Experimental results

U (Im-3m, γ, bcc, 1045 to 1373 K) by measurement -> linear thermal expansion coefficient 21.7 10⁻⁶/K
CaF2 (Fm-3m, fluorite, along [111], 298 K) by measurement -> linear thermal expansion coefficient 18.9 10⁻⁶/K
ZnS by measurement -> linear thermal expansion coefficient 7.6 10⁻⁶/K
Na (83 to 256 K) by measurement -> linear thermal expansion coefficient 71 10⁻⁶/K
Ni by measurement -> linear thermal expansion coefficient 13 10⁻⁶/K
Si3N4 (ceramic, hot pressed, typical of literature values, 293 to 1273 K) by measurement -> linear thermal expansion coefficient 3.3 10⁻⁶/K
Sr0.5Zr2P3O12 (along a, 298 to 773 K) by measurement -> linear thermal expansion coefficient 3.6 10⁻⁶/K
Pd (273 to 373 K) by measurement -> linear thermal expansion coefficient 10.6 10⁻⁶/K
ZnS (cubic, 100 K) by measurement -> linear thermal expansion coefficient 1.72 10⁻⁶/K
(Fe0.91Mn0.09)3C (polycrystal, cementite, mean from 293 K to Curie temperature, along a, 293 K) by measurement -> linear thermal expansion coefficient 7 10⁻⁶/K
PrBa0.5Sr0.5Co2O5 (Pm-3m, ceramic, cubic perovskite, mean, oxygen content 5+delta, includes chemical expansion, 323 to 1173 K) by measurement -> linear thermal expansion coefficient 20.6 10⁻⁶/K
Al2O3 (R-3c, sapphire, along c, 700 to 750 K) by measurement -> linear thermal expansion coefficient 9.3 10⁻⁶/K
TiO2 (average over axes, (2a+c)/3, 299 to 513 K) by measurement -> linear thermal expansion coefficient 8.53 10⁻⁶/K
Pb (293 K) by measurement -> linear thermal expansion coefficient 28.9 10⁻⁶/K
Ce2Mg3(NO3)12(H2O)24 (trigonal, along c, 80 K) by measurement -> linear thermal expansion coefficient 35.8 10⁻⁶/K
Zr2SnC by measurement -> linear thermal expansion coefficient 8.3 10⁻⁶/K
Mg (293 K) by measurement -> linear thermal expansion coefficient 24.7 10⁻⁶/K
Co (800 K) by measurement -> linear thermal expansion coefficient 15.2 10⁻⁶/K
K2SO4 (H1_6 type, along b) by measurement -> linear thermal expansion coefficient 32 10⁻⁶/K
Al2O3 (R-3c, ceramic, α, 99.9% pure, 3.99 g/cm3, grain size 15-45 um, 298 to 1273 K) by measurement -> linear thermal expansion coefficient 8.3 10⁻⁶/K
La2O3 (300 to 473 K) by measurement -> linear thermal expansion coefficient 8.45 10⁻⁶/K
BaGdCoCuO6 (double perovskite, oxygen-deficient (O6-delta), wide-range average, may include chemical expansion, 298 to 1173 K) by measurement -> linear thermal expansion coefficient 16.3 10⁻⁶/K
La2NiO4 (Ruddlesden-Popper, oxygen-excess (4+delta)) by measurement -> linear thermal expansion coefficient 13 10⁻⁶/K
Sm (R-3m, α-Sm type, 298 K) by measurement -> linear thermal expansion coefficient 12.7 10⁻⁶/K